Reported measurements

[lab-measured] Si (along [100], 293 K): longitudinal speed of sound = 8.4 km/s
[lab-measured] Al (298 K): longitudinal speed of sound = 6.4 km/s
[lab-measured] LiC6 (stage 1, along c): longitudinal speed of sound = 6.3 km/s
[lab-measured] KCl (along [100], 298 K): longitudinal speed of sound = 4.5 km/s
[lab-measured] KI (along [111], 293 K): longitudinal speed of sound = 2.3 km/s
[lab-measured] SnTe (Fm-3m, NaCl type, along [110], 298 K): longitudinal speed of sound = 3.2 km/s
[lab-measured] Mo (293 K): longitudinal speed of sound = 6.3 km/s
[lab-measured] Mn1.65Fe1.305Mg0.006Ca0.039Al2Si3O12 (Ia-3d, garnet, along [110]): longitudinal speed of sound = 8.5 km/s
[lab-measured] Au (quasi-isotropic, 298 K): longitudinal speed of sound = 3.3 km/s
[lab-measured] TlGaSe2 (along [100], 293 K): longitudinal speed of sound = 3.2 km/s
[lab-measured] Tl3AsS4 (along [001]): longitudinal speed of sound = 2.1 km/s
[lab-measured] Ni (isotropic average from elastic moduli, 298 K): longitudinal speed of sound = 5.8 km/s
[lab-measured] C (Fd-3m, diamond, along [111]): longitudinal speed of sound = 19 km/s
[lab-measured] Hg2Cl2 (calomel, along c, 293 K): longitudinal speed of sound = 3.3 km/s
[lab-measured] TeO2 (tetragonal, Hill average from single-crystal constants, 293 K): longitudinal speed of sound = 3.5 km/s
[lab-measured] KI (along [110], 293 K): longitudinal speed of sound = 2.5 km/s
[lab-measured] Al2SiO5 (andalusite, Reuss average from single-crystal constants): longitudinal speed of sound = 9.6 km/s
[lab-measured] Ba8Al15Si31 (sample A, density 3.196 g/cm3, 298 K): longitudinal speed of sound = 6 km/s
[lab-measured] Mg (polycrystal, drawn and annealed): longitudinal speed of sound = 5.8 km/s
[lab-measured] CaSO4 (polycrystal, anhydrite, pore-free evaporite rock, mean value): longitudinal speed of sound = 6.1 km/s
[lab-measured] KMg3AlSi3O10(OH)2 (phlogopite, sample of density 2.80 g/cm3, along [011]): longitudinal speed of sound = 5.8 km/s
[lab-measured] ZnO (298 K): longitudinal speed of sound = 6 km/s
[lab-measured] CaSO4 (anhydrite, isotropic polycrystal average): longitudinal speed of sound = 5.6 km/s
[lab-measured] MgSiO3 (Pnma, perovskite, 298 K): longitudinal speed of sound = 11 km/s